Laboratory data

## V (Im-3m, bcc)
Measured results
melting point: 1920 °C

## SrHCl (PbFCl type)
Measured results
melting point: 840 °C

## Sn (body centred tetragonal)
Measured results
melting point: 232 °C

## GdSi2 (β, tetragonal, congruent)
Measured results
melting point: 2100 °C

## Sb2Te5Ge2 (incongruent, peritectic)
Measured results
melting point: 630 °C

## Cu (rounded value)
Measured results
melting point: 1100 °C

## (Na2SiO3)0.8(SrSiO3)0.2 (solid solution at melting minimum)
Measured results
melting point: 875 °C

## Ru
Measured results
melting point: 2330 °C

## CuTe
Measured results
melting point: 340 °C

## Ga2Cl4 (Pnma)
Measured results
melting point: 170 °C

## Ti (recommended value, high-purity titanium)
Measured results
melting point: 1670 °C

## Sm
Measured results
melting point: 1060 °C

## Sc2CaO4 (orthorhombic)
Measured results
melting point: 2110 °C

## K3Cr2Cl9
Measured results
melting point: 811 °C

## NdGaSe3 (congruent)
Measured results
melting point: 1180 °C

## TaSi2
Measured results
melting point: 2040 °C

## AgBr
Measured results
melting point: 429 °C

## HfC (face-centered cubic)
Measured results
melting point: 3900 °C

## AgMg (β' (ordered bcc superlattice), congruent)
Measured results
melting point: 820 °C

## Cr2O3
Measured results
melting point: 2330 °C

## AgZn (Im-3m, β, A2 bcc, midpoint of solidification range)
Measured results
melting point: 690 °C

## SiHI3
Measured results
melting point: 8 °C

## Pt3Si (incongruent (peritectic), approximate)
Measured results
melting point: 870 °C

## Ga (A11)
Measured results
melting point: 30 °C

## Ag0.502Mg0.498 (Pm-3m, B2, solidus)
Measured results
melting point: 820 °C

## Zn (nominally 100 wt% Zn solder)
Measured results
melting point: 418 °C

## Li4SnS4
Measured results
melting point: 958 °C

## LaF3 (LaF3 type)
Measured results
melting point: 1490 °C

## Gd3Ga5O12 (Ia-3d, garnet)
Measured results
melting point: 1730 °C

## Te (rh.)
Measured results
melting point: 452 °C

## PbI2 (CdI2 structure)
Measured results
melting point: 412 °C

## BaTi4O9 (incongruent)
Measured results
melting point: 1430 °C